Reported measurements

GaAsO4 (trigonal, quartz form) was studied experimentally, and its unit cell equals a = 4.996 Å, c = 11.39 Å.